Reported measurements

Experiment gives Ca4Al2Fe2O10 a density of 3.77 g/cm³.
Experiment gives YLiF4 (I41/a, Nd-doped laser crystal) a density of 3.995 g/cm³.
Experiment gives Pb7As9S20 (P21, rathite III) a density of 5.38 g/cm³.
Experiment gives PtSi (orthorhombic, 298 K) a density of 12.4 g/cm³.